Reported measurements

According to lab measurements, CaFCl (at 589 nm, middle principal value) has a refractive index of 1.668.

In the laboratory, Mg7(PO4)2(OH)8 (P21/c, at 589 nm, raadeite, least principal value) shows a refractive index of 1.5945.